Values from experiment

composition, source, electronic permittivity
Ge (low-frequency limit of interband (electronic) response), measured, 16
NaI, measured, 3.1
NaCl (from n squared), measured, 2.4
NaCl, measured, 2.4
"ZnSe (cubic, 300 K)", measured, 6.3
"GaN (P63mc, wurtzite, in the basal plane, 300 K)", measured, 5.2
"CdTe (F-43m, zincblende)", measured, 7.3
As2S3 (along c), measured, 7
"LiTaO3 (in the basal plane, 300 K)", measured, 4.5
"C (Fd-3m, diamond, square of refractive index)", measured, 5.8
CdGa2Se4 (along c), measured, 6.2
KCl (square of refractive index), measured, 2.2
InSb (300 K), measured, 14
"TlBr (Pm-3m, CsCl type)", measured, 5.3
"AgGaTe2 (I-42d, chalcopyrite, in the basal plane)", measured, 12
RbBr, measured, 2.4